Laboratory data

WCl2O2 | measured | density 4.67 g/cm³
CuPb13Sb7S24 (menaghinite) | measured | density 6.38 g/cm³
ZrSiTe (tetragonal, X-ray density from lattice parameters) | measured | density 6.309 g/cm³
Li2SO4 (given as specific gravity) | measured | density 2.22 g/cm³
Al0.38Dy3(Si0.85Al0.15)S7 (hexagonal, X-ray density) | measured | density 5.298 g/cm³
Mg (hcp, 673 K) | measured | density 1.692 g/cm³
La2(CO3)3(H2O)8 (orthorhombic) | measured | density 2.65 g/cm³
KAlSi2O6 (leucite, tetragonal, natural mineral, given as specific gravity) | measured | density 2.5 g/cm³
BaTiO3 (300 K) | measured | density 6 g/cm³
AgSbTe2 (Pm-3m, powder, theoretical density from diffraction cell, 295 K) | measured | density 7.168 g/cm³
HfC (face-centred cubic, theoretical density) | measured | density 12.7 g/cm³
Fe (bcc, 298 K) | measured | density 7.88 g/cm³
UAlMn (P63/mmc, MgZn2 type (C14)) | measured | density 10.58 g/cm³
Zr2Si | measured | density 5.96 g/cm³
Ta2Be17 | measured | density 5.05 g/cm³
CsCaBrI2 (Eu-doped) | measured | density 3.9 g/cm³
As2O3 (arsenolite) | measured | density 3.86 g/cm³
ScB2 | measured | density 3.67 g/cm³
RbBr (180 K) | measured | density 3.392 g/cm³
Ag2S (P21/c, acanthite, given as specific gravity) | measured | density 7.22 g/cm³
Pu (α (simple monoclinic), 298.2 K) | measured | density 19.737 g/cm³
Si3N4 (ceramic, bulk density) | measured | density 3.2 g/cm³
CaFe12(OH)12(H2O)4(PO4)8 (C2/c, dufrenite, X-ray density) | measured | density 3.48 g/cm³
CaO (ceramic, listed as bulk density) | measured | density 3.32 g/cm³